CaSiO3 (congruent) | lab-measured | melting point 1540 °C